formula & method & refractive index \\
\hline
Cu (film, at 1000 nm) & experiment & 0.2 \\
TiO2 (I41/amd, at 589 nm, anatase, along c) & experiment & 2.4986 \\